Measurements on V3O5 yield a Curie-Weiss temperature of -97 K. Measurements on HoPd2Si2 yield a Curie-Weiss temperature of -5 K. Measurements on Ca1.5Sr0.5RuO4 yield a Curie-Weiss temperature of 0 K. Measurements on CuBrBa2Ta3O10 (P4/mmm) yield a Curie-Weiss temperature of 14.7 K. Measurements on PuBe13 (Fm-3c, polycrystal, NaZn13 type, Curie-Weiss fit with temperature-independent term) yield a Curie-Weiss temperature of 11 K. Measurements on YbVO3 (distorted perovskite, annealed sample) yield a Curie-Weiss temperature of -20 K. By experiment, one obtains for Bi0.5Ca0.5Mn0.95Zn0.05O3 (orthorhombic, fitted between magnetic ordering and charge-ordering temperatures, not high-temperature paramagnetic range) a Curie-Weiss temperature of -172 K. Measurements on UAl2 (Curie-Weiss fit above 60 K) yield a Curie-Weiss temperature of -245 K. By experiment, one obtains for CoO (fcc magnetic-ion lattice) a Curie-Weiss temperature of -330 K. Measurements on Nd0.5Ca0.1Sr0.4MnO3 yield a Curie-Weiss temperature of 240.03 K. Measurements on NpPd3 (Pm-3m, AuCu3 type) yield a Curie-Weiss temperature of -16 K. By experiment, one obtains for Rh0.99Fe0.01 (Fm-3m, fcc, matrix susceptibility subtracted) a Curie-Weiss temperature of -14 K. Measurements on MnInCrS4 (Fd-3m, spinel) yield a Curie-Weiss temperature of -20 K. Measurements on Ce2In (fit above about 73 K) yield a Curie-Weiss temperature of -1 K. Measurements on Co3O4 (Fd-3m, spinel) yield a Curie-Weiss temperature of -50 K. By experiment, one obtains for UN a Curie-Weiss temperature of -247 K.